Values from experiment

- Cr (Im-3m, bcc, for N): diffusion prefactor D0 (measured) 0.016 cm²/s